| compound | heat capacity [cal/(mol K)], experimental |
|---|---|
| NaN3 (mean over the temperature range, 273 to 373 K) | 19.1 |
| S (rhombic, 298 K) | 5.45 |
| Li2Al2Si4O12 (spodumene, 298 K) | 76 |
| S (alpha, 298.15 K) | 5.43 |
| Mg3Al2Si3O12 (298 K) | 77.75 |
| Mo2C (293 K) | 14.55 |
| Li2TiO3 (298 K) | 26.26 |
| Pd (constant pressure, 293 K) | 6.1 |
| Zn (constant pressure, 293 K) | 6 |
| CoSi2 (293 K) | 15.62 |
| Mg2SiO4 (β, 298 K) | 26.3 |
| Dy (hcp, 298 K) | 6.72 |
| WSi2 (293 K) | 15.35 |
| NaPO3 (mean over range, 290 to 319 K) | 22.1 |
| CaSe (298.15 K) | 11.5 |
| RbBr (298 K) | 12.68 |
| Cu3N (mean over the temperature range, 273 to 373 K) | 21.68 |
| Al (298.1 K) | 5.817 |
| DyCl3(H2O)6 (extrapolated from below about 260 K to 298 K, 298 K) | 82.8 |
| K2Si4O9 (A, 298 K) | 71.877 |
| W5Si3 (293 K) | 43.31 |
| Al2O3 (R-3c, alpha, 294 K) | 20 |
| PbSO4 (293 to 372 K) | 26.4 |
| BaSO4 (300 K) | 25.6 |